Cu (approximate) | lab-measured | bulk modulus 131 GPa